Measured properties

## ZnO (298 K)
Lab-measured results
band gap: 3.36 eV

## ZnS (β, 300 K)
Lab-measured results
band gap: 3.6 eV

## LaBr3
Lab-measured results
band gap: 5.3 eV

## CdTe (electroabsorption, 80 K)
Lab-measured results
band gap: 1.6 eV

## GaN (P63mc, wurtzite)
Lab-measured results
band gap: 3.41 eV

## Fe2O3 (hematite (α), approximate value)
Lab-measured results
band gap: 2.2 eV

## RuS2 (Pa-3, laurite, approximate value)
Lab-measured results
band gap: 1.4 eV

## CuAlS2 (direct)
Lab-measured results
band gap: 3.6 eV

## TmSe0.32Te0.68 (4f-5d gap)
Lab-measured results
band gap: 0.18 eV

## InAs (direct, E(0) from fit to temperature dependence, transmission, 0 K)
Lab-measured results
band gap: 0.43 eV

## ZnTe (direct, p-type, approximate, from peak separation on (110) surface at low temperature, scanning tunneling spectroscopy)
Lab-measured results
band gap: 2.3 eV

## ZnO (bulk)
Lab-measured results
band gap: 3.2 eV